Values from experiment

By experiment, one obtains for Fe3O4 (298 K) a density of 5.175 g/cm³.

By experiment, one obtains for Mo (wire, given as specific gravity) a density of 10.2 g/cm³.

Measurements on Rh5B4 (hexagonal, theoretical density from lattice) yield a density of 9.6 g/cm³.

Measurements on SiO2 (α-tridymite) yield a density of 2.3 g/cm³.

Measurements on MnSiO3 yield a density of 3.7 g/cm³.

Measurements on Rb (given as specific gravity) yield a density of 1.53 g/cm³.

Measurements on Tb (hcp, 297 K) yield a density of 8.23 g/cm³.

Measurements on NaOCN (293 K) yield a density of 1.937 g/cm³.

By experiment, one obtains for Ca (293 K) a density of 1.55 g/cm³.

Measurements on Cu (1273 K) yield a density of 8.41 g/cm³.

Measurements on AlSb yield a density of 4.25 g/cm³.

Measurements on MnCl2 (scacchite) yield a density of 2.988 g/cm³.

By experiment, one obtains for LiDyP2Se6 (P-1, X-ray density) a density of 5 g/cm³.

Measurements on Na21Mg(SO4)10Cl3 (dansite, 293 K) yield a density of 2.59 g/cm³.

By experiment, one obtains for Ca(Tb0.5Nb0.5)O3 (perovskite-type) a density of 5.433 g/cm³.

By experiment, one obtains for NaAl11O17 (beta alumina) a density of 3.25 g/cm³.

Measurements on Rb3C60 (Fm-3m, fcc, crystallographic density, 300 K) yield a density of 2.16 g/cm³.

By experiment, one obtains for LuF3 a density of 8.44 g/cm³.

By experiment, one obtains for Na(NH4)H(PO4)(H2O)4 (stercorite, artificial crystals) a density of 1.574 g/cm³.

Measurements on NiBPO4(OH)2 (trigonal, calculated from X-ray cell) yield a density of 3.295 g/cm³.

By experiment, one obtains for PbZrO3 (cubic perovskite, X-ray density from lattice constant, 520 K) a density of 7.9826 g/cm³.

Measurements on Nd2CuO4 (I4/mmm, tetragonal) yield a density of 7.3 g/cm³.

By experiment, one obtains for P (black, 293 K) a density of 2.708 g/cm³.

By experiment, one obtains for Al2(OH)2Si4O10 (P-1, pyrophyllite 1Tc) a density of 2.8 g/cm³.